According to lab measurements, Co79Cr10.6Zr10.4 (amorphous) has a resistivity of 125 μΩ cm.

In the laboratory, Pd (373 K) shows a resistivity of 13.8 μΩ cm.

In the laboratory, Ni (at 0.90 of melting temperature) shows a resistivity of 58 μΩ cm.

In the laboratory, In (electrical conductivity, 298 K) shows a resistivity of 8 μΩ cm.

According to lab measurements, Fe0.512Ni0.488 (annealed, nominal commercial composition in wt%, 298 K) has a resistivity of 48 μΩ cm.

In the laboratory, Pt0.826Rh0.174 (nominal Pt-10 wt% Rh, 293 K) shows a resistivity of 18.4 μΩ cm.

In the laboratory, Cu (polycrystal, oxygen-free copper, half-hard temper) shows a resistivity of 1.71 μΩ cm.

According to lab measurements, Cu0.5082Au0.4918 (400 K) has a resistivity of 14.94 μΩ cm.

In the laboratory, Ag (ideal, residual resistivity subtracted, 273 K) shows a resistivity of 1.47 μΩ cm.

In the laboratory, Al (film, annealed 1 h at 400 C in forming gas) shows a resistivity of 2.8 μΩ cm.

According to lab measurements, Fe (Im-3m, bcc, 293 K) has a resistivity of 10.1 μΩ cm.

In the laboratory, C (graphite, pyrolytic, annealed 1 h at 3500 °C or above, in the basal plane, 77 K) shows a resistivity of 24 μΩ cm.

According to lab measurements, TaC (298 K) has a resistivity of 22 μΩ cm.

According to lab measurements, Ti (P63/mmc, hcp, sample with 0.0306 uohm cm at 4 K, 273 K) has a resistivity of 42.67 μΩ cm.

In the laboratory, K (bcc) shows a resistivity of 6.2 μΩ cm.

According to lab measurements, Fe0.156Ni0.844 (15 wt% Fe, 100 K) has a resistivity of 4.97 μΩ cm.

In the laboratory, Ni (high purity, <0.1% impurities, 298 K) shows a resistivity of 7 μΩ cm.

In the laboratory, Ag (293 K) shows a resistivity of 1.67 μΩ cm.

According to lab measurements, Be (298 K) has a resistivity of 3.85 μΩ cm.

According to lab measurements, Re (wire grown from chloride vapour, ±15%, 273 K) has a resistivity of 19.8 μΩ cm.

According to lab measurements, Fe (purified) has a resistivity of 9.71 μΩ cm.

According to lab measurements, W (293 K) has a resistivity of 5.4 μΩ cm.

According to lab measurements, TiSi2 (film, depends strongly on preparation) has a resistivity of 25 μΩ cm.

In the laboratory, Al (pure bulk, 300 K) shows a resistivity of 2.733 μΩ cm.

According to lab measurements, Ru (hcp, 293 K) has a resistivity of 7.62 μΩ cm.

According to lab measurements, Cu (electrical conductivity, bulk copper reference) has a resistivity of 1.72 μΩ cm.

In the laboratory, Al (film, sputtered and electroplated conductor) shows a resistivity of 2.8 μΩ cm.

In the laboratory, Pu (α-Pu, 293 K) shows a resistivity of 146 μΩ cm.

In the laboratory, Li (273.2 K) shows a resistivity of 8.53 μΩ cm.

In the laboratory, Ni3Al (Pm-3m, L1_2, smoothed values, 500 K) shows a resistivity of 44.75 μΩ cm.

According to lab measurements, Ag (printed as conductivity, 293 K) has a resistivity of 1.6 μΩ cm.

According to lab measurements, Hg (solid, solid at melting point, in the basal plane, 234.2 K) has a resistivity of 24.3 μΩ cm.